Values from experiment

Task: give the experimental result for AgCl.
Answer: cohesive energy 119 kcal/mol

Task: give the experimental result for Ag (fcc, sublimation enthalpy to monatomic gas, 298.15 K).
Answer: cohesive energy 68.09 kcal/mol

Q: What cohesive energy has been measured for Be (heat of sublimation to atoms at 25 C, 298 K)?
A: 77.9 kcal/mol.

Q: What cohesive energy has been measured for Zn (enthalpy of atomization at 300 K, 300 K)?
A: 31 kcal/mol.

Q: What cohesive energy has been measured for CuI (298 K)?
A: 124.6 kcal/mol.

Task: give the experimental result for Fe (enthalpy of vaporization of the solid).
Answer: cohesive energy 99.3 kcal/mol

Q: What cohesive energy has been measured for Cr (heat of sublimation, approximate)?
A: 88 kcal/mol.

Task: give the experimental result for CaBr2 (298 K).
Answer: cohesive energy 263.8 kcal/mol

Task: give the experimental result for Ta (bcc, heat of sublimation).
Answer: cohesive energy 186.5 kcal/mol

Q: What cohesive energy has been measured for TiB2 (derived from formation enthalpy at 298 K)?
A: 445 kcal/mol.

Q: What cohesive energy has been measured for Rh (enthalpy of formation of gaseous atoms, 298 K)?
A: 138 kcal/mol.

Task: give the experimental result for Sn (grey tin).
Answer: cohesive energy 72.4 kcal/mol

Task: give the experimental result for Sn (β, heat of sublimation at 25 C, 298 K).
Answer: cohesive energy 70 kcal/mol

Task: give the experimental result for Tm (hcp, heat of sublimation at 25 C, 298 K).
Answer: cohesive energy 55.5 kcal/mol

Task: give the experimental result for Pb.
Answer: cohesive energy 46.3 kcal/mol

Task: give the experimental result for W (heat of atomization).
Answer: cohesive energy 201.8 kcal/mol

Task: give the experimental result for Nd.
Answer: cohesive energy 78.3 kcal/mol

Q: What cohesive energy has been measured for Ir (heat of vaporization to atoms)?
A: 165 kcal/mol.

Q: What cohesive energy has been measured for Sb (heat of atomization from standard state, 298 K)?
A: 61 kcal/mol.

Q: What cohesive energy has been measured for Ar (solid, heat of sublimation at 0 K, 0 K)?
A: 1.85 kcal/mol.

Q: What cohesive energy has been measured for SrS (Fm-3m, rock salt)?
A: 213.7 kcal/mol.

Q: What cohesive energy has been measured for SrS (experimental atomization energy per formula unit)?
A: 218.4 kcal/mol.

Task: give the experimental result for Pt (sublimation enthalpy at 298 K, 298 K).
Answer: cohesive energy 130.2 kcal/mol

Task: give the experimental result for Be (heat of sublimation at room temperature, 298 K).
Answer: cohesive energy 75 kcal/mol